Laboratory data

Experiment gives Ce (polycrystal, preferred literature value) a work function of 2.8 eV. Experiment gives LuB6 (Richardson constant 0.36 A/cm2K2) a work function of 3 eV. Experiment gives W ((112) face, Richardson plot slope) a work function of 4.7 eV. Experiments find that W ((211) face, clean substrate before CO adsorption) has a work function of 5 eV.